Task: give the experimental result for PbTiO3 (ceramic).
Answer: heat capacity 124 J/(mol K)

Task: give the experimental result for CdBr2 (R-3m, C19, 298.15 K).
Answer: heat capacity 76.57 J/(mol K)

Task: give the experimental result for Mn (298 K).
Answer: heat capacity 28.15 J/(mol K)

Q: What heat capacity has been measured for SiO2 (quartz, 300 K)?
A: 44.7 J/(mol K).

Task: give the experimental result for SrTiO3 (Pm-3m, perovskite, cubic, 298 K).
Answer: heat capacity 94.8 J/(mol K)

Task: give the experimental result for NbC0.75 (disordered carbon vacancies, smoothed, 298.16 K).
Answer: heat capacity 32.05 J/(mol K)

Q: What heat capacity has been measured for Al (mean specific heat)?
A: 25.43 J/(mol K).

Q: What heat capacity has been measured for Ge (Fd-3m, diamond, 298 K)?
A: 22.4 J/(mol K).

Q: What heat capacity has been measured for TiO2 (P42/mnm, rutile, 298.15 K)?
A: 56.48 J/(mol K).

Q: What heat capacity has been measured for MnCl2 (298 K)?
A: 74.3 J/(mol K).

Task: give the experimental result for W (mean over 15-100 C, 288 to 373 K).
Answer: heat capacity 26.17 J/(mol K)

Task: give the experimental result for WC (ceramic, hexagonal, 293 K).
Answer: heat capacity 35.71 J/(mol K)

Q: What heat capacity has been measured for XeF4 (solid, 298 K)?
A: 118 J/(mol K).

Task: give the experimental result for Cd.
Answer: heat capacity 26.02 J/(mol K)

Task: give the experimental result for Fe (powder, relative to water = 1, a few degrees above 0 C).
Answer: heat capacity 25.7 J/(mol K)

Q: What heat capacity has been measured for CaMgSi2O6 (diopside, 298 K)?
A: 166.63 J/(mol K).

Q: What heat capacity has been measured for Al (99.99% purity, 293 K)?
A: 25.5 J/(mol K).

Task: give the experimental result for NiO (trigonal, 298 K).
Answer: heat capacity 44.38 J/(mol K)

Task: give the experimental result for Mo (298 K).
Answer: heat capacity 24.04 J/(mol K)

Q: What heat capacity has been measured for Co (mean over the range, 293 to 373 K)?
A: 25.2 J/(mol K).

Task: give the experimental result for Rh (Fm-3m, fcc, 293 K).
Answer: heat capacity 25.5 J/(mol K)

Task: give the experimental result for Mg2TiO4 (298 K).
Answer: heat capacity 129 J/(mol K)

Q: What heat capacity has been measured for Sb (mean over the range, 293 to 573 K)?
A: 25 J/(mol K).

Task: give the experimental result for Ni (mean over 0-100 C, 273 to 373 K).
Answer: heat capacity 26.54 J/(mol K)